Measured properties

Measurements on Al (film, approximate, polycrystalline film, for Si, 773 K) yield a solid solubility of 3e+20 per cm³.

By experiment, one obtains for C (Fd-3m, film, diamond, approximate, in (111) homoepitaxial layers, for P) a solid solubility of 3e+19 per cm³.

Measurements on Si (lightly P-doped, 8e14 cm-3, for Co, 973 K) yield a solid solubility of 4e+11 per cm³.

Measurements on GaAs (maximum, p-type doping, for Zn) yield a solid solubility of 1e+20 per cm³.